{"formula": "Tb0.4Gd0.6Al2 (average per rare-earth atom)", "source": "experimental", "effective paramagnetic moment [μB]": 8.69}
{"formula": "ZrZn2 (for Zr)", "source": "experimental", "effective paramagnetic moment [μB]": 1.44}
{"formula": "Tb (α, paramagnetic state, for Tb, 298 K)", "source": "experimental", "effective paramagnetic moment [μB]": 9.77}
{"formula": "NdB6 (Pm-3m, CaB6 type, for Nd)", "source": "experimental", "effective paramagnetic moment [μB]": 3.54}
{"formula": "CsVCl3 (at liquid nitrogen temperature, temperature-dependent, for V, 77 K)", "source": "experimental", "effective paramagnetic moment [μB]": 0.94}
{"formula": "CuRh2O4 (for Cu, 800 to 1000 K)", "source": "experimental", "effective paramagnetic moment [μB]": 2.2}
{"formula": "NdRhSn (Fe2P type, for Nd)", "source": "experimental", "effective paramagnetic moment [μB]": 3.68}
{"formula": "Cr(NH3)6Br3 (for Cr, 300 K)", "source": "experimental", "effective paramagnetic moment [μB]": 3.77}